Reported measurements

When SiO2 (amorphous, fused silica) is measured, the Abbe number is 67. Researchers measured ZnSe (for 8-12 um infrared band, not visible) and found that its Abbe number is 58. Researchers measured ZnS (infrared, from indices at 3, 4 and 5 um) and found that its Abbe number is 113. When SiO2 (amorphous, e line (F', C'), 293 K) is measured, the Abbe number is 68. Researchers measured NaCl and found that its Abbe number is 43. When CsBr (297 K) is measured, the Abbe number is 34.